Values from experiment

Experiment gives Ni2Mn1.372Fe0.02In0.608 (Fm-3m, L2_1, 320 K) a unit cell of a = 5.998 Å.
Experiment gives Pd2MnSn (Fm-3m, L21, 298 K) a unit cell of a = 6.38 Å.
Experiment gives BeNH4PO4 (tetragonal) a unit cell of a = 12.96 Å, c = 9.65 Å.
Experiment gives CaCO3 (aragonite, Pmcn setting) a unit cell of a = 4.96 Å.